Reported measurements

MnB2 | measured | melting point 1990 °C
KVCl3 | measured | melting point 946 °C
Bi2PdO4 (decomposes above melting point) | measured | melting point 835 °C
Rb (bcc) | measured | melting point 39.3 °C
W (Im-3m, bcc) | measured | melting point 3385 °C
Cu(NO3)2(H2O)3 (congruent, hydrate) | measured | melting point 114 °C
Pd0.503Ag0.497 | measured | melting point 1288 °C
HBr(H2O)3 (solid) | measured | melting point -48 °C
PtIn2 (Fm-3m, CaF2 type (C1), incongruent, peritectic) | measured | melting point 1039 °C
MgNi2 | measured | melting point 1145 °C
GeBi4Te4 (hexagonal, incongruent) | measured | melting point 538 °C
Mg(NO3)2(H2O)6 (congruent) | measured | melting point 89 °C
AlBr3 (molecular solid of Al2Br6) | measured | melting point 97 °C
USb2 (tetragonal) | measured | melting point 1335 °C
Mn3O4 (tetragonal) | measured | melting point 1567 °C
LaF3 (tysonite) | measured | melting point 1490 °C
LiClO4 | measured | melting point 236 °C
W2B (I4/mcm, CuAl2 type) | measured | melting point 2670 °C
Pt0.970Au0.030 (solidus) | measured | melting point 1740 °C
La2O3 | measured | melting point 2304 °C
In2Te3 | measured | melting point 669 °C
La2Ge2Se7 (incongruent) | measured | melting point 925 °C
Cr (electrolytic Cr, 0.1% O, 0.02% C) | measured | melting point 1900 °C
PbI2 (hexagonal) | measured | melting point 410 °C